According to lab measurements, TaBr4 (orthorhombic) has a unit cell of b = 9.3 Å. In the laboratory, Rb3B3O4(OH)4(H2O)2 shows a unit cell of a = 7.9 Å, b = 13.95 Å, c = 9.28 Å. According to lab measurements, NaNH4SO4(H2O)2 (lecontite, phase I, 298 K) has a unit cell of a = 8.216 Å, b = 12.854 Å, c = 6.232 Å. According to lab measurements, HfSi (FeB type) has a unit cell of a = 6.89 Å, b = 3.77 Å, c = 5.22 Å.